When Ga0.47In0.53As (lattice-matched to InP) is measured, the electron mass is 0.041 m_e.
When Ge (conduction band minimum in the (111) direction, longitudinal) is measured, the electron mass is 1.6 m_e.